Experiments find that Sn0.948In0.052 (tetragonal) has a unit cell of a = 5.828 Å, c = 3.182 Å. Experiments find that CaTiO3 (powder, orthorhombic perovskite, lightly Eu-doped phosphor) has a unit cell of a = 5.38 Å, b = 5.44 Å, c = 7.639 Å.